According to lab measurements, Hf (at 443 nm, in the basal plane) has a refractive index of 2.31.